Experimental results

KNO3 (upper transition; lower limit of ferroelectric phase at 110 C) was studied experimentally, and its ferroelectric Curie temperature equals 124 °C. As measured, Bi4Ti3O12 (orthorhombic Aurivillius) is found to have a ferroelectric Curie temperature of 675 °C. Bi7Ti4NbO21 (ceramic, Bi3TiNbO9-Bi4Ti3O12 intergrowth) was studied experimentally, and its ferroelectric Curie temperature equals 841 °C. As measured, Na0.25K0.25Bi0.5TiO3 (ceramic) is found to have a ferroelectric Curie temperature of 320 °C. Pb2KNb5O15 (Amm2, orthorhombic tungsten bronze, approximate) was studied experimentally, and its ferroelectric Curie temperature equals 460 °C. As measured, Ba0.85Ca0.15Ti0.9Zr0.1O3 (ceramic, [001]-textured ceramic, 82% texture) is found to have a ferroelectric Curie temperature of 78 °C. As measured, BaTiO3 (ceramic, doped with 0.01 wt% Yb2O3) is found to have a ferroelectric Curie temperature of 127 °C. As measured, CaBi8Ti7O27 is found to have a ferroelectric Curie temperature of 668 °C.